compound	unit cell (measured)
Mg3Si4O10(OH)2 (talc, 2M1)	a = 5.287 Å, b = 9.158 Å, c = 18.95 Å
Ba4Fe4Ti3O16	a = 9.9 Å, c = 23.738 Å
FeF3 (VF3 type)	a = 5.21 Å, c = 13.32 Å
Pb(Zr0.52Ti0.48)0.94375Fe0.075O3 (R3m, powder, rhombohedral, nominal composition, hexagonal axes, coexisting with tetragonal phase, 298 K)	a = 5.694 Å, c = 13.926 Å
CuO (monoclinic)	a = 4.662 Å, b = 3.417 Å, c = 5.118 Å
KH3(SeO3)2	a = 16.152 Å, b = 6.249 Å, c = 6.307 Å
KAl(SO4)2	a = 4.709 Å, c = 7.94 Å
KCoF3 (tetragonal perovskite, 78 K)	a = 4.06 Å, c = 4.05 Å
SrCaF4 (Fm-3m, fluorite type)	a = 5.62 Å
Dy2(MoO4)3	a = 10.327 Å, b = 10.351 Å, c = 10.614 Å
CuAlO2 (R-3m, delafossite)	a = 2.86 Å, c = 16.95 Å
Y3Al5O12 (Ia-3d, garnet, regression of lattice parameter data, value at 0 C, 273 K)	a = 12.005 Å